Laboratory data

Experiment gives Te (hexagonal chains, 298 K) a density of 6.25 g/cm³.
Experiments find that FeAl2(PO4)2(OH)2(H2O)7 (vauxite) has a density of 2.39 g/cm³.
Experiment gives CuSO4(H2O)5 (P-1, triclinic) a density of 2.2 g/cm³.
Experiments find that CaAl2(Al2Si2)O10(OH)2 (margarite) has a density of 3 g/cm³.
Experiment gives NiAs (nicolite) a density of 7.784 g/cm³.
Experiments find that Ba (Im-3m, bcc, 293 K) has a density of 3.58 g/cm³.
Experiments find that CaTiO3 (perovskite) has a density of 4.01 g/cm³.
Experiments find that LaH2 (fcc) has a density of 5.14 g/cm³.
Experiment gives BaCa2Al6Si9O30(H2O)2 (armenite) a density of 2.76 g/cm³.
Experiments find that Na2MnGe2Se6 (tetragonal, calculated from X-ray cell, 153 K) has a density of 4.15 g/cm³.
Experiment gives Pb (initial density of shock samples) a density of 11.34 g/cm³.
Experiment gives B (II-tetragonal) a density of 2.36 g/cm³.
Experiment gives Ca2Al2Si3O10(OH)2 (prehnite, natural mineral, minor Fe) a density of 2.928 g/cm³.
Experiments find that ZrB2 (P6/mmm, AlB2 type) has a density of 6.102 g/cm³.
Experiment gives Be a density of 1.89 g/cm³.
Experiments find that In2O3 (cubic) has a density of 7.12 g/cm³.